According to lab measurements, NaPO3 (B) has a unit cell of a = 11.37 Å, b = 6.01 Å, c = 7.63 Å.
According to lab measurements, NbSe2 (P63/mmc, 2H (C27)) has a unit cell of a = 3.44 Å.
In the laboratory, Co3W10C4 (K (hexagonal), approximate composition) shows a unit cell of a = 7.85 Å, c = 7.85 Å.
According to lab measurements, ZnS (P63mc, wurtzite) has a unit cell of a = 3.84 Å.
In the laboratory, MnS (Fm-3m, rock-salt (NaCl type)) shows a unit cell of a = 5.2 Å.
According to lab measurements, Al2Si2O5(OH)4 (dickite, monoclinic) has a unit cell of a = 5.15 Å, b = 8.94 Å, c = 14.74 Å.
According to lab measurements, LiFeO2 (Fm-3m, cubic) has a unit cell of a = 4.16 Å.
According to lab measurements, ZnSnAs2 (F-43m, sphalerite, high-temperature form, 298 K) has a unit cell of a = 5.85 Å.